Reported measurements

By experiment, one obtains for V2Zr (hexagonal) a unit cell of a = 5.233 Å, c = 8.647 Å.
By experiment, one obtains for GdCo4.5Cu0.5 a unit cell of a = 4.99 Å, c = 3.99 Å.
By experiment, one obtains for PbZr0.52Ti0.48O3 (ceramic, monoclinic perovskite, 20 K) a unit cell of a = 5.717 Å, b = 5.703 Å, c = 4.143 Å.
By experiment, one obtains for TiPd3 (P63/mmc, D0_24) a unit cell of a = 5.48 Å, c = 8.96 Å.
By experiment, one obtains for BaLa0.0012Ti0.8Co0.2O3 (ceramic, hexagonal, oxygen-deficient, O3-delta with delta unspecified; minor Ba2TiO4 present) a unit cell of a = 5.719 Å, c = 13.997 Å.
By experiment, one obtains for RbH (Fm-3m, rock-salt) a unit cell of a = 6.052 Å.
By experiment, one obtains for NiMnGe (MnGeNi type, hexagonal) a unit cell of a = 4.066 Å, c = 5.391 Å.
Measurements on KCa2Nb3O10 (Dion-Jacobson layered perovskite) yield a unit cell of a = 3.88 Å, b = 29.51 Å, c = 7.71 Å.
By experiment, one obtains for Pb0.99K0.01Te0.70Se0.25S0.05 a unit cell of a = 6.355 Å.
By experiment, one obtains for Fe4N (fcc) a unit cell of a = 3.8 Å.
Measurements on CdSeO4(H2O)2 yield a unit cell of a = 10.42 Å, b = 10.71 Å, c = 9.365 Å.
Measurements on CuFe2O4 (I41/amd, tetragonal hausmannite type, annealed, 298 K) yield a unit cell of a = 8.22 Å, c = 8.7 Å.
By experiment, one obtains for MgO (cubic) a unit cell of a = 4.21 Å.
By experiment, one obtains for As0.709Sn0.291 (R-3m, A7) a unit cell of a = 3.77 Å, c = 10.89 Å.
Measurements on Ba2YCu3O7 (nominal bulk value) yield a unit cell of c = 11.67 Å.
Measurements on InBi yield a unit cell of a = 5.015 Å, c = 4.781 Å.